{"formula": "BaB6", "source": "experimental", "work function [eV]": 3.5}
{"formula": "ThS (Richardson value, A = 100 A/cm2K2)", "source": "experimental", "work function [eV]": 3.4}